{"formula": "Cu5ErSe4 (hexagonal, Cu5RTe4 type)", "source": "lab-measured", "density [g/cm³]": 6.63}
{"formula": "Ca2Al(OH)6Cl0.5(CO3)0.25(H2O)2.4 (C2/c, hydrocalumite)", "source": "lab-measured", "density [g/cm³]": 2.09}
{"formula": "Ni3S2 (hexagonal, 298 K)", "source": "lab-measured", "density [g/cm³]": 5.87}
{"formula": "(NH4)3SbS4 (I-43m, directly measured, not X-ray density)", "source": "lab-measured", "density [g/cm³]": 2.05}